formula & method & linear thermal expansion coefficient [10⁻⁶/K] \\
\hline
Bi & experiment & 13.32 \\
Si (Fd-3m, diamond, 100 K) & experiment & -0.34 \\
MgAl2O4 (spinel, 300 K) & experiment & 5.6 \\
AlN (P63mc, ceramic, wurtzite, 298 to 673 K) & experiment & 4.4 \\
Ir0.7504Os0.1264Pt0.1232 (well-annealed alloy, provisional value, 2100 K) & experiment & 9.2 \\
Si3N4 (ceramic, commercial grade SN-220, porosity below 0.1%, 313 to 1073 K) & experiment & 3.2 \\
Y & experiment & 10.8 \\
Al (building-grade metal) & experiment & 23.2 \\